{"formula": "CsBr (Pm-3m, CsCl structure, Murnaghan fit to 45 kbar)", "source": "measured", "bulk modulus [GPa]": 14.4}